Researchers measured BiB3O6 (d35) and found that its second-harmonic coefficient is -0.9 pm/V.
When Gd2(MoO4)3 (at 1064 nm, d33) is measured, the second-harmonic coefficient is -0.044 pm/V.
Researchers measured ZnTe (at 10600 nm, cubic, d14) and found that its second-harmonic coefficient is 90 pm/V.
When AgGaSe2 (d36) is measured, the second-harmonic coefficient is 39 pm/V.
Researchers measured KIO2F2 (at 1064 nm, d32, sign undetermined, relative to LiIO3 d33) and found that its second-harmonic coefficient is 0.16 pm/V.
Researchers measured Ag3SbS3 (at 10600 nm, pyrargyrite, d31, absolute value, deduced from measured d+ and d22/d31 ratio) and found that its second-harmonic coefficient is 7.8 pm/V.
Researchers measured KB5O8(H2O)4 (at 532.1 nm, d32) and found that its second-harmonic coefficient is 0.003 pm/V.
Researchers measured Ba2NaNb5O15 (at 1064.2 nm, d32, relative to d11 of quartz) and found that its second-harmonic coefficient is 12 pm/V.
Researchers measured NaClO3 (at 694.3 nm, cubic, d14) and found that its second-harmonic coefficient is 0.46 pm/V.
When KNbO3 (at 1064 nm, d33, sign disputed) is measured, the second-harmonic coefficient is -19.6 pm/V.
When GaSe (at 10600 nm, d22, absolute value, relative to CdSe d31) is measured, the second-harmonic coefficient is 54 pm/V.
When LiNbO3 (at 1313 nm, d31, absolute value, 5 mol% MgO-doped) is measured, the second-harmonic coefficient is 3.4 pm/V.
When LiGaTe2 (at 4500 nm, d36) is measured, the second-harmonic coefficient is 43 pm/V.
When InAs (at 1058 nm, d14) is measured, the second-harmonic coefficient is 346 pm/V.
When CdSe (at 2120 nm, hexagonal, d33) is measured, the second-harmonic coefficient is 65.4 pm/V.
When NH4H2PO4 (d36) is measured, the second-harmonic coefficient is 0.6 pm/V.